formula, source, heat capacity [J/(mol K)]
TiC (cubic), measured, 31
"Al (Fm-3m, fcc)", measured, 24
"WCl4 (C2/m, 298 K)", measured, 130
HgI2, measured, 77